Measured properties

According to lab measurements, Fe2B has a melting point of 1370 °C.
In the laboratory, Y5S7 shows a melting point of 1630 °C.
According to lab measurements, Ba(OH)2(H2O)8 (loses water at same temperature) has a melting point of 78 °C.
In the laboratory, POFCl2 shows a melting point of -80 °C.